Experiment gives Ce3PdIn11 (P4/mmm, upper of two successive antiferromagnetic transitions) a Néel temperature of 1.67 K.